Values from experiment

| formula | extinction coefficient, experimental |
|---|---|
| Sc2O3 (film, at 248 nm) | 0.002 |
| VSi2 (P6222, at 1549.8 nm, C40, in the basal plane) | 2.145 |
| Co (at 589 nm) | 4.04 |
| Cs3Sb (at 532 nm) | 2.12 |
| Ni (film, at 1120 nm, 298 K) | 4.28 |
| Cu (at 620 nm) | 3.6525 |
| GaAs (at 546.1 nm, literature value) | 0.304 |
| Fe (at 10000 nm, 300 K) | 28.2 |